| formula | unit cell, measured |
|---|---|
| ZnGa2O4 (Fd-3m, spinel) | a = 8.323 Å |
| Ca2Fe1.5Mn0.5O5 (brownmillerite) | a = 5.363 Å, b = 15.051 Å, c = 5.528 Å |
| NaAlSiO4 (low nepheline, hexagonal) | a = 10.01 Å, c = 8.41 Å |
| CsCoVF6 (cubic) | a = 10.42 Å |
| CoU (CoU type) | a = 6.356 Å |
| SrAl4 (I4/mmm, BaAl4 type (D1_3)) | a = 4.46 Å |
| CdKP3O9 (benitoite type) | a = 6.78 Å, c = 10.148 Å |
| K1.52Sn2.96Bi7.52Se15 | a = 17.454 Å, b = 4.201 Å, c = 21.75 Å |
| CrSBr0.67Cl0.33 (100 K) | a = 4.759 Å, c = 7.805 Å |
| Fe2O3 (P43212, powder, γ (maghemite), tetragonal, ordered vacancies, 150 nm single-crystal spheres, c/a = 3) | a = 8.33 Å |
| BN (R3m, rhombohedral) | c = 9.99 Å |
| Sn6O4(OH)4 (P4/mnc, tetragonal) | a = 7.93 Å, c = 9.13 Å |
| KAlSi3O8 (microcline (triclinic, ordered)) | a = 8.57 Å, b = 12.98 Å, c = 7.22 Å |
| YCu4Al8 (I4/mmm, CeMn4Al8 type) | a = 8.72 Å, c = 5.16 Å |
| Li0.12Na0.88Ta0.25Nb0.75O3 (ceramic, orthorhombic P21ma, initial ceramic, minor phase beside R3c) | a = 5.555 Å, b = 7.747 Å, c = 5.489 Å |
| K5Hg7 (K5Hg7 type, oP48) | a = 10.06 Å, b = 19.45 Å, c = 8.34 Å |